Values from experiment

| formula | Pockels coefficient [pm/V], measured |
|---|---|
| LiNbO3 (ferroelectric, 3m, r13, clamped) | 8.6 |
| KNbO3 (orthorhombic perovskite (mm2), r42) | 380 |
| Ba0.25Sr0.75Nb2O6 (at 633 nm, r33, unclamped) | 1340 |
| ZnO (at 630 nm, r33) | 2.6 |